Task: give the experimental result for HgLi (Pm-3m, CsCl type (B2)).
Answer: unit cell a = 3.29 Å

Task: give the experimental result for Mn2O3 (Ia-3, bixbyite, 298 K).
Answer: unit cell a = 9.41 Å

Task: give the experimental result for CaO (cubic).
Answer: unit cell a = 4.81 Å

Task: give the experimental result for Al2O3 (alpha, hexagonal axes).
Answer: unit cell a = 4.76 Å, c = 13.01 Å

Q: What unit cell has been measured for La2CuO4 (orthorhombic, sqrt2 x sqrt2 type cell)?
A: a = 5.41 Å, b = 5.37 Å, c = 13.15 Å.

Q: What unit cell has been measured for KClO3 (298 K)?
A: a = 4.66 Å, b = 5.59 Å, c = 7.1 Å.

Task: give the experimental result for K2Zn2(SO4)3 (P213, langbeinite).
Answer: unit cell a = 9.93 Å

Task: give the experimental result for Ca2SnS4 (orthorhombic).
Answer: unit cell b = 8.23 Å

Task: give the experimental result for CsGaS2 (RbFeS2 type).
Answer: unit cell a = 7.42 Å, b = 12.21 Å, c = 5.91 Å

Task: give the experimental result for YbRhSn (P-62m, Fe2P type).
Answer: unit cell a = 7.52 Å, c = 3.67 Å

Q: What unit cell has been measured for Ca10(PO4)6(OH)1.98F0.02 (P63/m, apatite)?
A: c = 6.88 Å.

Q: What unit cell has been measured for Ba5Ta4O15 (P-3m1, Ba5Ta4O15 type)?
A: a = 5.79 Å, c = 11.75 Å.

Task: give the experimental result for Fe2SnS4 (tetragonal).
Answer: unit cell a = 7.31 Å, c = 10.34 Å

Q: What unit cell has been measured for Li2AuMg (fcc, 16 atoms per cell)?
A: a = 6.44 Å.

Q: What unit cell has been measured for CaSO4(H2O)0.5 (hemihydrate, rhombohedral)?
A: c = 12.7 Å.

Task: give the experimental result for Gd3Co11B4 (P6/mmm, Ce3Co11B4 type, 298 K).
Answer: unit cell a = 5.09 Å